Values from experiment

As measured, K2Sr(SO4)2 (at 589 nm, kalistrontite, in the basal plane) is found to have a refractive index of 1.569.

As measured, Al2O3 (at 589 nm, sapphire, least principal value) is found to have a refractive index of 1.76.

Ca(H2PO4)2(H2O) (at 589 nm, triclinic, greatest principal value) was studied experimentally, and its refractive index equals 1.527.

As measured, NiSO4(H2O)6 (at 656 nm, retgersite (tetragonal, α), in the basal plane) is found to have a refractive index of 1.5078.

As measured, MgCl2 (at 589 nm, chloromagnesite, single tabulated index) is found to have a refractive index of 1.675.

AgCl (at 589 nm, chlorargyrite) was studied experimentally, and its refractive index equals 2.07.

As measured, NH4H2PO4 (at 434 nm, along c) is found to have a refractive index of 1.4894.

Ta2O5 (amorphous, film, at 488 nm) was studied experimentally, and its refractive index equals 2.2767.

As measured, CuAlSe2 (at 5000 nm, in the basal plane) is found to have a refractive index of 2.4659.

CaCO3 (Pnma, at 687 nm, aragonite, greatest principal value) was studied experimentally, and its refractive index equals 1.6801.

NaCa2Al2(PO4)2F4(OH)(H2O)2 (P21/m, at 589 nm, morinite, least principal value) was studied experimentally, and its refractive index equals 1.551.

Mg5(SiO4)2(OH)2 (P21/c, at 589 nm, chondrodite, synthetic, middle principal value) was studied experimentally, and its refractive index equals 1.642.

As measured, YVO4 (I41/amd, at 630 nm, zircon type, along c) is found to have a refractive index of 2.2154.

As measured, Ba3La(NbO4)3 (at 589 nm, least principal value) is found to have a refractive index of 2.104.

As measured, CaF2 (mean index) is found to have a refractive index of 1.43.

Al2Si2O5(OH)4 (at 589 nm, dickite, natural mineral, slight Mg and Na content, greatest principal value) was studied experimentally, and its refractive index equals 1.567.